Values from experiment

[lab-measured] GaN0.02P0.91As0.07 (film, layer on GaP, lattice mismatch -0.14%, optical absorption): optical gap = 1.96 eV
[lab-measured] Si (indirect, extrapolated from absorption edge): optical gap = 1.08 eV
[lab-measured] ZnS (film, chemical bath deposited at 90 C on glass, mean of five films, optical absorption): optical gap = 3.56 eV
[lab-measured] LaFe0.5Mo0.5O3 (ceramic, perovskite, direct allowed transition, diffuse reflectance, 298 K): optical gap = 2.03 eV